Measured properties

## Bi2MoO6 (powder, orthorhombic, 1s, Bi-O component, oxygen-deficient sample, C 1s at 284.8 eV, for O)
Experimental results
core-level binding energy: 529.92 eV

## In2O3 (film, 3d5/2, in thermal oxide layer on CuInSe2, for In)
Experimental results
core-level binding energy: 444.8 eV

## Zn0.9Co0.1O (film, Zn 2p1/2, nominal composition, sputtered at 120 W, C 1s at 285 eV, for Zn)
Experimental results
core-level binding energy: 1045 eV

## As2O3 (3p1/2, for As)
Experimental results
core-level binding energy: 150 eV

## Ni (2p3/2, C 1s reference 284.6 eV, for Ni)
Experimental results
core-level binding energy: 852.7 eV

## NaI (3d3/2, for I)
Experimental results
core-level binding energy: 631.5 eV

## Na (2s, relative to Fermi level, for Na)
Experimental results
core-level binding energy: 63.6 eV

## CuS (covellite, 2p3/2, C 1s reference at 285.0 eV, for Cu)
Experimental results
core-level binding energy: 932.4 eV